Laboratory data

- Rb2Ni(SO4)2(H2O)6 (at 535 nm, greatest principal value): refractive index (measured) 1.5078
- Zn2(AsO4)(OH) (Pnnm, at 589 nm, adamite, greatest principal value): refractive index (measured) 1.763
- MnTiO3 (at 671 nm, pyrophanite, relative to air, in the basal plane): refractive index (measured) 2.4414
- Al2Si2O5(OH)4 (at 589 nm, kaolinite, middle principal value): refractive index (measured) 1.567
- HfOCl2(H2O)8 (at 589 nm, along c, 298 K): refractive index (measured) 1.543
- NaAlSi3O8 (P-1, at 589 nm, albite, middle principal value): refractive index (measured) 1.5329
- Cu2Cl(OH)3 (P21/m, at 589 nm, botallackite, middle principal value): refractive index (measured) 1.8
- Ba3La(TaO4)3 (at 589 nm, least principal value): refractive index (measured) 2.021
- CdS (hexagonal): refractive index (measured) 2.5
- NH4H2PO4 (along c): refractive index (measured) 1.48
- LiClO4(H2O)3 (at 589 nm, hexagonal, along c, 298 K): refractive index (measured) 1.4384
- LiCl(H2O) (P42/nmc, at 589 nm, tetragonal): refractive index (measured) 1.63